Measured properties

LiAl0.8Fe0.2(SiO3)2 (spodumene) by measurement -> monoclinic angle β 110.14 °
F (monoclinic) by measurement -> monoclinic angle β 134.66 °
Mg(UO2)2Si2O7(H2O)6 (sklodowskite) by measurement -> monoclinic angle β 96 °
Sm3Fe27Ti2 (Nd3(Fe,Ti)29 type) by measurement -> monoclinic angle β 96.97 °
Li4HgSn2Se7 (monoclinic) by measurement -> monoclinic angle β 93.44 °
Zr0.9482Y0.0518O1.9741 (powder, monoclinic, transformed from tetragonal by grinding, before hydrothermal treatment) by measurement -> monoclinic angle β 98.61 °
Pb4(BO3)2SO4 (monoclinic) by measurement -> monoclinic angle β 110.77 °
Ca0.163Fe0.718Mg1.05Ti0.026Al0.043(Al0.017Si1.983)O6 (pigeonite, natural lunar crystal) by measurement -> monoclinic angle β 108.71 °